Laboratory data

Cr (enthalpy of sublimation to gaseous atoms) | measured | cohesive energy 397 kJ/mol
Be (P63/mmc, hcp, sublimation enthalpy at 298 K, 298 K) | measured | cohesive energy 324 kJ/mol
Dy (atomisation enthalpy at 298.15 K, 298 K) | measured | cohesive energy 290.4 kJ/mol
Ti (standard enthalpy of atomization at 25 C, most stable form, 298 K) | measured | cohesive energy 471 kJ/mol
Ge (atomisation enthalpy at 298.15 K, 298.15 K) | measured | cohesive energy 367.8 kJ/mol
Pt (sublimation enthalpy to atoms at 298 K, 298 K) | measured | cohesive energy 565.7 kJ/mol
Be (enthalpy of atomisation at 298 K, 298.15 K) | measured | cohesive energy 324.3 kJ/mol
Fe | measured | cohesive energy 416.2 kJ/mol
Sc (heat of sublimation) | measured | cohesive energy 377.8 kJ/mol
Ge (atomisation enthalpy at 298.15 K, 298 K) | measured | cohesive energy 376.6 kJ/mol
Y (0 K) | measured | cohesive energy 424 kJ/mol
Th (sublimation enthalpy to atoms) | measured | cohesive energy 602 kJ/mol
Na (standard enthalpy of atomization at 298 K, 298 K) | measured | cohesive energy 108.4 kJ/mol
Zn (standard enthalpy of atomization at 298 K, 298 K) | measured | cohesive energy 130.5 kJ/mol
Ti (enthalpy of atomisation at 298 K, not 0 K, 298 K) | measured | cohesive energy 473 kJ/mol
Sc (hcp, standard enthalpy of atomisation, 298 K) | measured | cohesive energy 378 kJ/mol
Pb (enthalpy of atomization at 25 C, 298 K) | measured | cohesive energy 195 kJ/mol
Th (atomisation enthalpy at 298 K, from standard state, 298 K) | measured | cohesive energy 598 kJ/mol
Na (sublimation enthalpy to gaseous atoms) | measured | cohesive energy 109 kJ/mol
AlP | measured | cohesive energy 827 kJ/mol
B4C (R-3m) | measured | cohesive energy 3020 kJ/mol
Tl (standard atomization enthalpy) | measured | cohesive energy 186 kJ/mol
Ba (standard sublimation enthalpy, 298 K) | measured | cohesive energy 179.1 kJ/mol
Pa (0 K) | measured | cohesive energy 606 kJ/mol